Measured properties

Experiment gives Fe0.56Se0.44 (P4/nmm, PbO type (B10)) a unit cell of a = 3.77 Å, c = 5.52 Å.
Experiments find that Ni3N (P6322) has a unit cell of a = 4.622 Å, c = 4.306 Å.
Experiment gives CdSe (F-43m, zincblende, 300 K) a unit cell of a = 6.052 Å.
Experiment gives Rb0.33MnO2 ((2,4) tunnel structure) a unit cell of a = 14.191 Å, b = 2.851 Å, c = 24.343 Å.
Experiments find that Na4Ca2Al8Si12O40(H2O)14 (gonnardite) has a unit cell of a = 13.35 Å, b = 13.35 Å, c = 6.65 Å.
Experiment gives Na8Al6Ge6O24(CO3)(H2O)2 (P31c, cancrinite-like) a unit cell of a = 12.913 Å, c = 10.493 Å.
Experiment gives Cu8.1Fe0.3Bi11.5S22 (hodrushite) a unit cell of a = 27.21 Å, b = 3.93 Å, c = 17.58 Å.
Experiment gives MnNaPO4 (olivine type, Pnam setting) a unit cell of a = 10.523 Å, b = 4.987 Å, c = 6.312 Å.
Experiment gives GeO2 (P42/mnm, C4 (rutile) type) a unit cell of a = 4.4 Å, c = 2.87 Å.
Experiments find that CeNi5 (P6/mmm, Zn5Ca type) has a unit cell of a = 4.87 Å, c = 4 Å.
Experiment gives Pb6Sb6S14(S3) (moeloite) a unit cell of a = 15.33 Å, b = 4.04 Å, c = 23.05 Å.
Experiments find that Bi6.3MoO12.45 (powder, monoclinic, pyrochlore-related) has a unit cell of a = 5.769 Å, b = 5.675 Å, c = 5.542 Å.
Experiment gives Cu9Al4 (P-43m, D8_3) a unit cell of a = 8.707 Å.
Experiments find that GdRe2 (P63/mmc, MgZn2 type (C14)) has a unit cell of a = 5.412 Å, c = 8.827 Å.
Experiments find that Pd7P3 (hexagonal axes, sample from 736 C) has a unit cell of a = 11.952 Å, c = 7.037 Å.
Experiment gives Ir (Fm-3m, fcc) a unit cell of a = 3.82 Å.